Reported measurements

As measured, CeO2 (Fm-3m, fluorite type, mean coefficient on heating, labelled alpha-1000) is found to have a linear thermal expansion coefficient of 13 10⁻⁶/K.
CaF2 (polycrystal, Irtran 3) was studied experimentally, and its linear thermal expansion coefficient equals 19 10⁻⁶/K.